Values from experiment

- Sr0.75Ba0.25Nb2O6 (at 633 nm, tetragonal 4mm, rc = r33 - (no/ne)^3 r13, clamped): Pockels coefficient (experimental) 1090 pm/V
- LiNbO3 (at 633 nm, r33, low frequency 10 kHz, 293 K): Pockels coefficient (experimental) 30.9 pm/V